Reported measurements

[experimental] Au (pure, 293 K): density = 19290 kg/m³
[experimental] N2 (solid, 5 K): density = 1031 kg/m³
[experimental] Ti (P63/mmc, polycrystal, α (hcp), commercially pure grade 2, about 99.2% Ti): density = 4510 kg/m³
[experimental] Sn (293 K): density = 7308 kg/m³
[experimental] MoS2 (hexagonal, 298 K): density = 5060 kg/m³
[experimental] CaBr2 (298 K): density = 3353 kg/m³
[experimental] Ag (cast, approximate): density = 10500 kg/m³
[experimental] Al (298 K): density = 2686 kg/m³
[experimental] UN (fcc, theoretical density, 298 K): density = 14420 kg/m³
[experimental] PbO (red, 298 K): density = 9350 kg/m³
[experimental] LiF (cubic m3m): density = 2601 kg/m³
[experimental] Zn2Mn(SiO4)(OH)2 (P21/c, hodgkinsonite): density = 4010 kg/m³
[experimental] Pt0.779Rh0.221 (13 wt% Rh): density = 19610 kg/m³
[experimental] Ge (300 K): density = 5340 kg/m³
[experimental] Nb8W9O47 (P21212): density = 5950 kg/m³
[experimental] Sb2O3 (Pccn, valentinite, 293 K): density = 5780 kg/m³
[experimental] Al (commercial purity, 99.5%, 293 K): density = 2710 kg/m³
[experimental] LiOH(H2O) (monoclinic, 298 K): density = 1510 kg/m³
[experimental] Sm2O3: density = 7620 kg/m³
[experimental] Co0.4930Al0.5030 (Pm-3m, polycrystal, B2): density = 5956 kg/m³
[experimental] LiClO3(H2O)3: density = 1720 kg/m³
[experimental] Ti (293 K): density = 4540 kg/m³
[experimental] SiC (F-43m, β, ZnS type): density = 3160 kg/m³
[experimental] SbSI (273 K): density = 5250 kg/m³